Measurements on FeF3 (298.15 K) yield a heat capacity of 91.002 J/(mol K).
By experiment, one obtains for MgWO4 (298.15 K) a heat capacity of 109.08 J/(mol K).
Measurements on SrMoO4 (298 K) yield a heat capacity of 117.1 J/(mol K).
Measurements on Si (labelled as constant-volume specific heat, 300 K) yield a heat capacity of 20.1 J/(mol K).
Measurements on Na0.99Ca0.01Al1.01Si2.99O8 (plagioclase, 273 K) yield a heat capacity of 186 J/(mol K).
Measurements on NaCl (Fm-3m, rock salt, 273 K) yield a heat capacity of 52.48 J/(mol K).
By experiment, one obtains for Ta (mean over 0-100 C, 273 to 373 K) a heat capacity of 25.3 J/(mol K).
Measurements on SiC yield a heat capacity of 28 J/(mol K).
By experiment, one obtains for Ag (mean over 15-100 C, 288 to 373 K) a heat capacity of 25.29 J/(mol K).
By experiment, one obtains for Ni (323 K) a heat capacity of 26.77 J/(mol K).
Measurements on CaCl2 (hydrophilite, 298 K) yield a heat capacity of 72.83 J/(mol K).
Measurements on Th yield a heat capacity of 27.19 J/(mol K).
Measurements on NaNO3 (293 K) yield a heat capacity of 97.75 J/(mol K).
Measurements on PbMoO4 (298 K) yield a heat capacity of 123.4 J/(mol K).
By experiment, one obtains for CaO (Fm-3m, rock salt, 298 K) a heat capacity of 43.28 J/(mol K).
Measurements on Al (fcc, 99.996% purity, 293 K) yield a heat capacity of 24.3 J/(mol K).